| composition | elastic constant C11 [GPa], measured |
|---|---|
| KMnF3 (perovskite, 298 K) | 114.6 |
| Lu (P63/mmc, hcp) | 86.2 |
| Mo (Im-3m, bcc, 300 K) | 466.1 |
| Cu0.9842Ga0.0158 (298 K) | 165 |
| KBr (fcc, adiabatic, 300 K) | 34.19 |
| Na0.44Ca0.56Al1.56Si2.44O8 (plagioclase) | 98.9 |
| Y (hexagonal, 75 K) | 83 |
| CsCl (298 K) | 36.44 |
| Cu (Fm-3m, fcc, adiabatic, 298 K) | 168.8 |
| Co (hcp) | 307 |
| RbCl (181 K) | 40.01 |
| CuCl | 45.4 |
| RbCl (304 K) | 36.09 |
| Cu (Fm-3m, fcc) | 168.4 |
| ZnS (P63mc, wurtzite, 298 K) | 124.2 |
| LiNbO3 (trigonal, 3m) | 203 |
| KF (cubic, 298 K) | 65 |
| CaF2 | 171.2 |